- ZrO2 (film, at 250 nm, deposited film, not fully dense): extinction coefficient (measured) 0.01
- Pt (at 540 nm, 298 K): extinction coefficient (measured) 3.7